composition, source, reflectance [%]
"Cu5FeS4 (bornite, ore microscopy, visible light)", experimental, 21.9
"Pd (at 579 nm, specular)", experimental, 65
Pt (at 431 nm), experimental, 58.3
"C (Fd-3m, at 225 nm, diamond, natural diamond)", experimental, 21.5
"Au2.89Ag0.29Hg1.99 (P63/mmc, at 480 nm, weishanite)", experimental, 63.75
"CuFeSe2 (Pm-3m, at 580 nm, eskebornite, R2, maximum polarisation)", experimental, 35.5
"MnO(OH) (P21/c, at 470 nm, manganite, γ, maximum over polarisation)", experimental, 23.9
"Ag (at 546 nm, native silver, natural mineral with about 0.87% Sb, polished section in air)", experimental, 93.4
"PdCuBiS3 (Pnma, at 589 nm, malyshevite, R2 polarisation)", experimental, 34.4
"Tl3AsS3 (R3m, at 589 nm, ellisite)", experimental, 28.9
"Fe3O4 (Fd-3m, magnetite, red light, polished section)", experimental, 21
"NiSb (at 546 nm, breithauptite, in air, polarised, lower principal reflectance R2)", experimental, 37.8
"Fe2O3 (hematite, visible light)", experimental, 26
"Pd2SnCu (Pmmm, at 640 nm, cabriite, R1, polarised, natural mineral)", experimental, 53.3
"Rh (film, at 220 nm, freshly evaporated mirror coating, normal incidence)", experimental, 57.8
"Pd11Sb2As2 (Fd-3m, at 640 nm, isomertieite, polished section)", experimental, 60.1
"NiSb (P63/mmc, at 700 nm, breithauptite, R2 of anisotropic section)", experimental, 63.3
"Ag5SbSe3.56S0.44 (P212121, at 580 nm, selenostephanite, R2 of anisotropic section)", experimental, 34.8
"CuPtBiS3 (P212121, at 650 nm, lisiguangite, R2, in air; natural, about 14% Pd on Pt site)", experimental, 37.9
"Ti (at 300 nm, 25 deg incidence, bright metal surface, 298 K)", experimental, 29
"FeAsS (at 546 nm, arsenopyrite, along a)", experimental, 52.3
"SiO (amorphous, at 563.6 nm)", experimental, 11
"CuBiS2 (Pnma, at 400 nm, emplectite, R2, higher polarised reflectance)", experimental, 31.1
"NiAs2 (rammelsbergite, white light, natural mineral, mean value)", experimental, 59